Laboratory data

Task: give the experimental result for CdS (polycrystal, pressed, 110 K).
Answer: linear thermal expansion coefficient 0 10⁻⁶/K